Measured properties

Cu (at 248 nm) | lab-measured | refractive index 1.47
Hg4(SO4)N2 (F-43m, at 589 nm, gianellaite) | lab-measured | refractive index 2.085
H3BO3 (at 589 nm, triclinic, middle principal value) | lab-measured | refractive index 1.461
Ca3Al2(SiO4)3 (at 589 nm, grossular, natural mineral) | lab-measured | refractive index 1.7474
CeO2 (film, indicative value, depends on deposition) | lab-measured | refractive index 2.2
Ca3Fe4(OH)6(H2O)3(AsO4)4 (at 589 nm, arseniosiderite, greatest principal value) | lab-measured | refractive index 1.898
LaF3 (at 589 nm, middle principal value) | lab-measured | refractive index 1.602
P4O10 (at 589 nm, O-form, orthorhombic, middle principal value) | lab-measured | refractive index 1.578
(NH4)2TiO(SO4)2(H2O)1 (at 589 nm, middle principal value) | lab-measured | refractive index 1.587
ZnTe (at 620 nm, 298 K) | lab-measured | refractive index 3
B (film, at 2000 nm) | lab-measured | refractive index 3.2
Ca3Mg3(UO2)2(CO3)6(OH)4(H2O)18 (at 589 nm, rabbittite) | lab-measured | refractive index 1.508
NaClO3 | lab-measured | refractive index 1.515
CrF3 (at 589 nm, greatest principal value) | lab-measured | refractive index 1.582
As2S3 (amorphous, infrared, near transmission peak) | lab-measured | refractive index 2.4
AgNO3 (orthorhombic, 293 K) | lab-measured | refractive index 1.744
KNbO3 (orthorhombic mm2, middle principal value) | lab-measured | refractive index 2.279
Ca2Al2.91Fe0.09Si3O12(OH) (at 589 nm, clinozoisite, middle principal value) | lab-measured | refractive index 1.7195
ZnS (film, visible range, nominal design value) | lab-measured | refractive index 2.35
LiNbO3 (long-wavelength limit, in the basal plane) | lab-measured | refractive index 2.214
KH2PO4 (tetragonal, in the basal plane) | lab-measured | refractive index 1.512
NaKZrSi3O9(H2O)2 (Pna21, at 589 nm, georgechaoite, middle principal value) | lab-measured | refractive index 1.597
Al2O3 (R-3c, at 589 nm, corundum, mean refractive index of birefringent crystal) | lab-measured | refractive index 1.76
MnF2 (at 589 nm, orthorhombic high-temperature modification, middle principal value) | lab-measured | refractive index 1.49
Sr0.75Ba0.25Nb2O6 (in the basal plane) | lab-measured | refractive index 2.312
CdS (at 589 nm, greenockite, anisotropic crystal) | lab-measured | refractive index 2.506
Ca2SiB5O9(OH)5 (at 589 nm, howlite, California specimen, greatest principal value) | lab-measured | refractive index 1.605
CaSnSi3O9(H2O)2 (Pnna, at 589 nm, stokesite, middle principal value) | lab-measured | refractive index 1.6125
Au ((110) face, at 124 nm, electropolished) | lab-measured | refractive index 1.37
Na2H2P2O7(H2O)6 (at 671 nm, least principal value) | lab-measured | refractive index 1.4573
Be2BO3(OH) (at 589 nm, hambergite, least principal value) | lab-measured | refractive index 1.555
CaBi2O2(CO3)2 (at 589 nm, beyerite, tetragonal) | lab-measured | refractive index 2.13